Measured properties

By experiment, one obtains for (NH4)2(VO)(P2O7) (P4bm) a unit cell of a = 8.3 Å, c = 5.77 Å. By experiment, one obtains for MgAlBO4 (sinhalite) a unit cell of a = 4.33 Å, b = 9.88 Å, c = 5.68 Å.